| Material | $E_g$ (eV) |
|---|---|
| Co3Th7 | 0 |
| ThC | 0 |
| Pt3Th7 | 0 |
| CuTh2 | 0 |
| Ti75Ta25 | 0 |
| ZnTiO3 | 3.1 |